Measured properties

## Be (combined ion backscattering and 64Cu tracer data, for Cu, along a, 693 to 1273 K)
Experimental results
activation energy of diffusion: 2 eV

## Ag (mono-vacancy contribution, from analysis of several experimental data sets, for Ag)
Experimental results
activation energy of diffusion: 1.76 eV

## NaCl (extrinsic range, for Na)
Experimental results
activation energy of diffusion: 0.77 eV

## Al2O3 (for Al)
Experimental results
activation energy of diffusion: 5 eV

## BaF2 (for F, 623 to 1213 K)
Experimental results
activation energy of diffusion: 1.6 eV

## InP (for Fe, 873 to 1223 K)
Experimental results
activation energy of diffusion: 2 eV

## Ge (for Ga)
Experimental results
activation energy of diffusion: 3.1 eV

## Si (effective value for enhanced diffusion below 750 C, for O)
Experimental results
activation energy of diffusion: 1.55 eV

## LiNbO3 (for O, 973 K)
Experimental results
activation energy of diffusion: 1.28 eV

## Ag2SO4 (polycrystal, α, for Ag, 703 to 923 K)
Experimental results
activation energy of diffusion: 1.1492 eV

## Au (fcc, single-exponential Arrhenius interpretation, for Au)
Experimental results
activation energy of diffusion: 1.81 eV

## Ge (component via doubly negative vacancies, from fitted implanted profiles, for As, 723 to 823 K)
Experimental results
activation energy of diffusion: 2.9 eV

## Si (amorphous, 1H isotope, for H)
Experimental results
activation energy of diffusion: 1.4 eV

## SiO2 (amorphous, film, borosilicate glass source, N2, for B)
Experimental results
activation energy of diffusion: 3.58 eV

## SiO2 (amorphous, film, diffusing as O2 molecules, for O2)
Experimental results
activation energy of diffusion: 1.17 eV

## GaSb (for Ga, 923 to 973 K)
Experimental results
activation energy of diffusion: 3.15 eV